Experimental results

Th2S3 (30 g load) by measurement -> microindentation hardness 227 kgf/mm²
V74.9La0.1Si25 (Pm-3n, Cr3Si type, solid solution saturated at 800 C) by measurement -> microindentation hardness 1500 kgf/mm²
KCl0.15Br0.85 by measurement -> microindentation hardness 16.3 kgf/mm²
V2C (β, 50-100 g load) by measurement -> microindentation hardness 2150 kgf/mm²
YGe by measurement -> microindentation hardness 836 kgf/mm²
SiC by measurement -> microindentation hardness 2900 kgf/mm²
NbBe12 (tetragonal) by measurement -> microindentation hardness 500 kgf/mm²
Ti0.8Sc0.2C by measurement -> microindentation hardness 5680 kgf/mm²
Ti (polycrystal, 99.7% purity) by measurement -> microindentation hardness 80 kgf/mm²
VC by measurement -> microindentation hardness 2090 kgf/mm²
WC (polycrystal, hot pressed, C:metal ratio 1.01, 0.5% porosity) by measurement -> microindentation hardness 2100 kgf/mm²
C (amorphous, film, a-C, sputtered at 100 W) by measurement -> microindentation hardness 1960 kgf/mm²